Experiment gives GaAs (heavily doped p-n junction, 4.2 K) a zone-centre LO phonon of 35 meV.
Experiment gives InSb (F-43m, zincblende) a zone-centre LO phonon of 24 meV.